For RuAsS, the band gap is around 1.2 eV. It takes approximately 0.92 eV to lift an electron across the band gap of Cu4SnS4.